Laboratory data

NiSbS (F0_1 (cobaltite/ullmannite group, listed as F1)) | measured | unit cell a = 5.91 Å